composition, source, static permittivity
"BaCl2(H2O)2 (powder, at 63 MHz, powder value converted to compact solid, 291 K)", experimental, 9.35
LiIO3 (along c), experimental, 6.6
"Pb(Mg0.16667Nb0.33333Ti0.5)O3 (film, randomly oriented sputtered film, at 1 kHz, 298 K)", experimental, 1300
"BaSO4 (barite, at about 100 MHz, along b)", experimental, 12.3
"LiGaO2 (mm2, constant stress, along b)", experimental, 6.2
Si3N4 (at 6 GHz), experimental, 8.2
"Al2O3 (ceramic, at 1 MHz, 99% alumina)", experimental, 9.8
"Ba4.2Sm9.2Ti18O54 (ceramic, at microwave frequency)", experimental, 80.3